Experimental results

By experiment, one obtains for SeO2 (tetragonal) a unit cell of a = 8.35 Å.
Measurements on CoB (orthorhombic) yield a unit cell of a = 3.948 Å, b = 5.243 Å, c = 3.037 Å.
Measurements on Ti8O15 (polycrystal, triclinic Magneli phase, triclinic, alpha 66.54, beta 57.15, gamma 108.50 deg; phase in carbon-containing composite) yield a unit cell of a = 5.529 Å, b = 7.135 Å, c = 44.09 Å.
By experiment, one obtains for Na3B5O9(H2O) (291 K) a unit cell of a = 11.237 Å, b = 6.044 Å, c = 11.134 Å.
By experiment, one obtains for Ca4Al6O12(SO4) (yeelimite) a unit cell of a = 13.03 Å, c = 9.16 Å.
Measurements on Hf (α, hcp) yield a unit cell of a = 3.195 Å, c = 5.051 Å.
By experiment, one obtains for CuAlS2 (I-42d, chalcopyrite) a unit cell of a = 5.31 Å, c = 10.42 Å.
Measurements on Na2MnAlF7 (P3121, trigonal weberite) yield a unit cell of a = 7.26 Å, c = 17.96 Å.
By experiment, one obtains for YCr4Al8 (I4/mmm, CeMn4Al8 type) a unit cell of a = 8.94 Å, c = 5.12 Å.
Measurements on Cd(N3)2 (orthorhombic) yield a unit cell of a = 7.82 Å, b = 6.46 Å, c = 16.04 Å.
By experiment, one obtains for LiZnGe (P-6m2) a unit cell of a = 4.277 Å, c = 9.365 Å.
By experiment, one obtains for Nd2O3 (P-3m1, A-type hexagonal, along a) a unit cell of a = 3.841 Å.
By experiment, one obtains for Ba5Ru2O9Cl2 a unit cell of a = 15.31 Å, b = 5.945 Å, c = 14.197 Å.
Measurements on TlInGeSe4 (monoclinic) yield a unit cell of a = 7.586 Å, b = 12.134 Å, c = 18.023 Å.
By experiment, one obtains for La0.7Gd0.3Fe0.9Co0.1O3 (powder, orthorhombic perovskite, nanocrystalline, crystallite size about 29 nm) a unit cell of a = 5.531 Å, b = 7.843 Å, c = 5.545 Å.
By experiment, one obtains for Pr3TlC (Pm-3m, perovskite) a unit cell of a = 5.08 Å.